Laboratory data

formula, source, unit cell
Cr2GaC (MAX phase), measured, "a = 2.88 Å, c = 12.61 Å"
"CsMgCl3 (P63/mmc, hexagonal, CsNiCl3 type)", measured, "a = 7.27 Å, c = 6.19 Å"